Laboratory data

formula	standard entropy (lab-measured) [J/(mol K)]
ZrN (298 K)	38.874
Nb (298 K)	36.5
Cr2O3 (298 K)	80.65
NaOH (α, 298 K)	64.4
ZnI2 (tetragonal, 298 K)	161.5
MnCl2(H2O)4 (298 K)	303.3
Ir (Fm-3m, fcc, 298 K)	36.4
La6WO12	472